## MgF2 (P42/mnm, rutile, single value for anisotropic crystal)
Measured results
linear thermal expansion coefficient: 11 10⁻⁶/K

## Sr2TiO4 (K2NiF4 type, along c, 298 to 1273 K)
Measured results
linear thermal expansion coefficient: 12.7 10⁻⁶/K

## BN (F-43m, zincblende, 1433 K)
Measured results
linear thermal expansion coefficient: 5.8 10⁻⁶/K

## Ti (14 K)
Measured results
linear thermal expansion coefficient: 0.044 10⁻⁶/K

## Al2TiO5 (along c, 293 to 793 K)
Measured results
linear thermal expansion coefficient: 20.1 10⁻⁶/K

## Ge (optical grade)
Measured results
linear thermal expansion coefficient: 5.7 10⁻⁶/K

## Si3N4 (ceramic, pressureless sintered, density 3.08 g/cm3)
Measured results
linear thermal expansion coefficient: 3.3 10⁻⁶/K

## Cu0.632Ni0.368 (well-annealed, provisional evaluated values, 293 K)
Measured results
linear thermal expansion coefficient: 15 10⁻⁶/K

## YbC2 (I4/mmm, CaC2 type, along c, 5 to 297 K)
Measured results
linear thermal expansion coefficient: 1 10⁻⁶/K

## Ti (473 K)
Measured results
linear thermal expansion coefficient: 9.1 10⁻⁶/K

## Cr (373 K)
Measured results
linear thermal expansion coefficient: 7.7 10⁻⁶/K

## Ga (pseudotetragonal, 293 K)
Measured results
linear thermal expansion coefficient: 18 10⁻⁶/K

## Pt (Fm-3m, fcc, 700 K)
Measured results
linear thermal expansion coefficient: 9.94 10⁻⁶/K

## CoSi2
Measured results
linear thermal expansion coefficient: 10.04 10⁻⁶/K

## ZrO2 (P21/c, polycrystal, monoclinic, transformed cubic single crystal, second cycle, 293 to 1443 K)
Measured results
linear thermal expansion coefficient: 8.66 10⁻⁶/K

## TiC (film, 473 to 673 K)
Measured results
linear thermal expansion coefficient: 7.8 10⁻⁶/K

## SiO2 (amorphous, silica glass)
Measured results
linear thermal expansion coefficient: 0.45 10⁻⁶/K

## ZnO (zincite, in the basal plane, 298 K)
Measured results
linear thermal expansion coefficient: 5.14 10⁻⁶/K

## BaB6 (298 to 1273 K)
Measured results
linear thermal expansion coefficient: 6.47 10⁻⁶/K

## SiO2 (amorphous, type I silica glass, 273 to 873 K)
Measured results
linear thermal expansion coefficient: 0.523 10⁻⁶/K

## ZrC (293 to 1573 K)
Measured results
linear thermal expansion coefficient: 7.2 10⁻⁶/K

## NaCl (halite, 273 K)
Measured results
linear thermal expansion coefficient: 38.59 10⁻⁶/K

## Al2O3 (R-3c, sapphire, rod axis 59 degrees from c-axis; relative to length at 293 K, along 59° from c, 2000 K)
Measured results
linear thermal expansion coefficient: 11.38 10⁻⁶/K

## Sb (in the basal plane, 273 to 293 K)
Measured results
linear thermal expansion coefficient: 8.2 10⁻⁶/K

## U (α, along a, 273 to 935 K)
Measured results
linear thermal expansion coefficient: 36.1 10⁻⁶/K

## SrB2Si2O8 (powder, pekovite, along b, 303 K)
Measured results
linear thermal expansion coefficient: 5.9 10⁻⁶/K

## Al2TiO5 (along a, 293 to 1273 K)
Measured results
linear thermal expansion coefficient: -3 10⁻⁶/K

## ZrB2 (polycrystal, 298 to 1273 K)
Measured results
linear thermal expansion coefficient: 6 10⁻⁶/K

## TiO2 (P42/mnm, rutile, along c, 1173 K)
Measured results
linear thermal expansion coefficient: 10.1 10⁻⁶/K

## ZrO2 (monoclinic, approximate value, 99.7% purity, along c, 1273 to 1473 K)
Measured results
linear thermal expansion coefficient: 15.8 10⁻⁶/K

## TaC (1473 K)
Measured results
linear thermal expansion coefficient: 7.3 10⁻⁶/K

## Mo (Im-3m, bcc)
Measured results
linear thermal expansion coefficient: 4.9 10⁻⁶/K